Reported measurements

Cu (fcc, for H) by measurement -> activation energy of diffusion 38.9 kJ/mol
Ni0.879Cu0.121 (for Cu, 1327 to 1533 K) by measurement -> activation energy of diffusion 263.8 kJ/mol
UO2.1 (for O, 773 to 1073 K) by measurement -> activation energy of diffusion 90 kJ/mol
Cu (for Cr, 1073 to 1343 K) by measurement -> activation energy of diffusion 224 kJ/mol
Te (for Te, in the basal plane, 578 to 673 K) by measurement -> activation energy of diffusion 195.48 kJ/mol
Al (for Al, 403 to 473 K) by measurement -> activation energy of diffusion 123.5 kJ/mol
Ti (β, high-temperature term of two-exponential fit, for Fe, 1200 to 1900 K) by measurement -> activation energy of diffusion 254 kJ/mol
U (γ, chemical diffusion, for La, 1123 to 1363 K) by measurement -> activation energy of diffusion 233.4 kJ/mol
Al0.92Zn0.08 (polycrystal, for Al, 613 to 733 K) by measurement -> activation energy of diffusion 122.7 kJ/mol
Fe (Fm-3m, γ, for Fe) by measurement -> activation energy of diffusion 270 kJ/mol
Ti (for C, 1673 to 1873 K) by measurement -> activation energy of diffusion 84 kJ/mol
Si (for As) by measurement -> activation energy of diffusion 405 kJ/mol
Al (for H, 633 to 873 K) by measurement -> activation energy of diffusion 40.98 kJ/mol
Ag (lattice diffusion within grains, for Ag) by measurement -> activation energy of diffusion 193 kJ/mol
FeO (wustite, nonstoichiometric, H2O/H2 pressure ratio 4.0, for O, 973 to 1423 K) by measurement -> activation energy of diffusion 218.1 kJ/mol
SiO2 (amorphous, vitreous silica, molecular diffusion, D = D0 T exp(-Q/RT), for H2O) by measurement -> activation energy of diffusion 71 kJ/mol
Ce0.8Y0.2O1.90 (Fm-3m, fluorite, for O) by measurement -> activation energy of diffusion 77 kJ/mol
W (chemical diffusion, for H, 1103 to 2403 K) by measurement -> activation energy of diffusion 37.7 kJ/mol
Ti0.951Co0.049 (for Ti, 1073 to 1723 K) by measurement -> activation energy of diffusion 163.3 kJ/mol
Co0.15Ni0.85 (intrinsic diffusion in concentration gradient, for Co, 1263 to 1423 K) by measurement -> activation energy of diffusion 267 kJ/mol
Mn0.133Ti0.867 (polycrystal, for Ti, 1073 to 1623 K) by measurement -> activation energy of diffusion 172.1 kJ/mol
UO2 (for Xe, 1373 to 1823 K) by measurement -> activation energy of diffusion 393.56 kJ/mol
Ni3Al (for Nb) by measurement -> activation energy of diffusion 476 kJ/mol
Zn (P63/mmc, hcp, for Zn) by measurement -> activation energy of diffusion 96 kJ/mol
V0.98Zr0.02 (polycrystal, for V, 1578 to 1888 K) by measurement -> activation energy of diffusion 373 kJ/mol
Ti0.98V0.02 (β, chemical interdiffusion, for V, 1173 to 1523 K) by measurement -> activation energy of diffusion 165.9 kJ/mol
Fe (Im-3m, ferrite (bcc), for V) by measurement -> activation energy of diffusion 267.1 kJ/mol
CoO (for O, 1448 to 1833 K) by measurement -> activation energy of diffusion 397.1 kJ/mol
Ti (β, high-temperature term of two-exponential fit, for Cr, 1220 to 1900 K) by measurement -> activation energy of diffusion 274 kJ/mol
NaAlSi3O8 (albite, for K, 873 to 1273 K) by measurement -> activation energy of diffusion 296 kJ/mol
Ag0.72Cd0.28 (for Ag, 773 to 1173 K) by measurement -> activation energy of diffusion 156 kJ/mol
Pb (for Pt, 490 to 593 K) by measurement -> activation energy of diffusion 42.3 kJ/mol